Laboratory data

HgBa2CaCu2O6 by measurement -> superconducting temperature 122 K
Bi2Sr2Ca2Cu3O10 (approximate, in multiphase sample) by measurement -> superconducting temperature 108 K
Ba(Fe0.92Co0.08)2As2 (tetragonal) by measurement -> superconducting temperature 23 K
BaFe1.8Co0.2As2 (uniform region, at 10% of normal-state resistance) by measurement -> superconducting temperature 22 K
Nb0.4Ti0.6 by measurement -> superconducting temperature 9.8 K
V3Si (Pm-3n, A15, unirradiated, annealed at 1400 C) by measurement -> superconducting temperature 16 K
YNi2B2C by measurement -> superconducting temperature 16 K
Ta10Mo25Cr10Re35Ru20 (P42/mnm, σ) by measurement -> superconducting temperature 4.4 K
La1.75Sr0.25CuO4 (ceramic, approximate value, sintered sample) by measurement -> superconducting temperature 17 K
K1.5Rb1.5C60 by measurement -> superconducting temperature 25 K
Ag4Ge (P63/mmc, A3) by measurement -> superconducting temperature 0.85 K
HgBa2CuO4 (Hg-1201, with excess oxygen) by measurement -> superconducting temperature 94 K
Bi2Sr2Ca2Cu3O10 (film, Bi2223, maximum reported) by measurement -> superconducting temperature 110 K
Bi2.2Sr2Ca0.8Cu2O8 (orthorhombic, oxygen content 8+delta) by measurement -> superconducting temperature 84 K
AuPb2 (film) by measurement -> superconducting temperature 4.3 K
Nb3Rh0.7Os0.3 (Pm-3n, Cr3Si type) by measurement -> superconducting temperature 1.7 K
TlBa2Ca2Cu3O9 (Tl-1223) by measurement -> superconducting temperature 121 K
Ti0.4497Nb0.45Al0.1003 (annealed 1050 C and water quenched) by measurement -> superconducting temperature 7 K
WC (cubic, cubic form made by rapid quenching of the melt) by measurement -> superconducting temperature 10 K
Rh17S15 by measurement -> superconducting temperature 5.4 K
NdO0.5F0.5BiS2 (P4/nmm, polycrystal, approximate, 10% of ZFC diamagnetic signal at 2 K, prepared at 700 or 800 C, nominal composition) by measurement -> superconducting temperature 4.5 K
Nb by measurement -> superconducting temperature 9.2 K
KC8 by measurement -> superconducting temperature 0.15 K
UBe13 (approximate value) by measurement -> superconducting temperature 0.7 K
Nb3Ga (Pm-3n, A15, near ideal stoichiometry) by measurement -> superconducting temperature 20 K
Nb3Al (Pm-3n, beta-tungsten) by measurement -> superconducting temperature 17 K
V3Ga (Pm-3n, A15) by measurement -> superconducting temperature 14 K
Tl2Ba2Ca2Cu3O10 (oxygen-deficient, O10-y) by measurement -> superconducting temperature 120 K
Pb (cubic) by measurement -> superconducting temperature 7.2 K
Al (nominal value) by measurement -> superconducting temperature 1.2 K
Bi2Sr2Ca2Cu3O10 (film, 2223, zero resistance, 180 nm MOCVD film grown at 6 nm/h) by measurement -> superconducting temperature 93 K
Rb2CsC60 by measurement -> superconducting temperature 31 K